Measured properties

Researchers measured BiFeO3 (first high-pressure orthorhombic phase, to second orthorhombic phase) and found that its transition pressure is 7 GPa. Researchers measured K (oP8, to K-V, 298 K) and found that its transition pressure is 90 GPa. Researchers measured CaZrF6 (cubic ReO3-type, onset of disordering) and found that its transition pressure is 0.4 GPa. When NH4SCN (299 K) is measured, the transition pressure is 0.1961 GPa. When Li (to oC24, 300 K) is measured, the transition pressure is 97 GPa. When Li (fcc, to cubic cI16 via transient hR1) is measured, the transition pressure is 38.9 GPa. When Rb (bcc, to fcc (Rb-II)) is measured, the transition pressure is 7 GPa. Researchers measured KNO3 (between modifications II and III, 293 K) and found that its transition pressure is 0.2898 GPa. When Fe (α, bcc, to hcp (ε), on compression, approximate, sluggish, 298 K) is measured, the transition pressure is 13 GPa. When P (black (A17), to rhombohedral A7 structure) is measured, the transition pressure is 4.2 GPa. Researchers measured FeSe (orthorhombic, to hexagonal, approximate) and found that its transition pressure is 6 GPa. Researchers measured SmS (Fm-3m, NaCl type, to isostructural collapsed mixed-valence NaCl-type phase, increasing pressure) and found that its transition pressure is 0.65 GPa. When HgO (I4/mmm (tentative), to NaCl structure, on pressure increase, 298 K) is measured, the transition pressure is 26 GPa. Researchers measured HfO2 (Pbca, orthorhombic I, to orthorhombic II (cotunnite type), 298 K) and found that its transition pressure is 30 GPa. When TlNO3 (I, to phase II, 473.9 K) is measured, the transition pressure is 0.69 GPa. Researchers measured SiO2 (α-quartz, to quartz III, highly nonhydrostatic compression) and found that its transition pressure is 17 GPa. Researchers measured Sr (to Sr-V, 300 K) and found that its transition pressure is 46 GPa. When CaCO3 (CaCO3-II, to CaCO3-III) is measured, the transition pressure is 1.74 GPa. When RbCl (323 K) is measured, the transition pressure is 0.541 GPa. Researchers measured NaBrO3 (373 K) and found that its transition pressure is 1.98 GPa. When ZnSe (F-43m, zincblende, to NaCl-type structure, 298 K) is measured, the transition pressure is 13.5 GPa. When Ge (simple hexagonal, to double hexagonal close-packed) is measured, the transition pressure is 102 GPa. Researchers measured FeS (tetragonal, to hexagonal, onset on compression, 298 K) and found that its transition pressure is 0.4 GPa. When Tb (hR9, to hP4) is measured, the transition pressure is 10 GPa. Researchers measured C (graphite, to diamond, shock compression of highly oriented pyrolytic graphite) and found that its transition pressure is 27 GPa. Researchers measured GaP (pressure calibration fixed point) and found that its transition pressure is 22 GPa. Researchers measured Sr3Ir2O7 (approximate, apparent second-order structural change) and found that its transition pressure is 13 GPa. When Yb (c (cubic close-packed), to hP3) is measured, the transition pressure is 98 GPa. Researchers measured As2O3 (Fd-3m, cubic As4O6, to amorphous, methanol-ethanol medium) and found that its transition pressure is 15 GPa. Researchers measured ErH3 (hexagonal (hcp metal sublattice), to fcc metal sublattice) and found that its transition pressure is 8 GPa. When CaCO3 (CaCO3-II, to CaCO3-III, on compression, 298 K) is measured, the transition pressure is 2.3 GPa. When C60 (fcc, to simple cubic, 298 K) is measured, the transition pressure is 0.3 GPa.